Reported measurements

Experiment gives K2UF6 (Curie-Weiss law not obeyed over whole 74-300 K range, for U) an effective paramagnetic moment of 3.5 μB.
Experiments find that PuP (NaCl type, for Pu) has an effective paramagnetic moment of 1.1 μB.